Q: What unit cell has been measured for LiZn(H2O)2(BP2O8)(H2O) (hexagonal)?
A: c = 15.667 Å.

Q: What unit cell has been measured for Ho6Mn23 (Fm-3m, Th6Mn23 type)?
A: a = 12.383 Å.

Task: give the experimental result for Li4B4Ga3O12Cl (F-43c, polycrystal, cubic boracite).
Answer: unit cell a = 13.1 Å

Q: What unit cell has been measured for Ni3P (I-4, powder, Ni3P type, 298 K)?
A: a = 8.954 Å.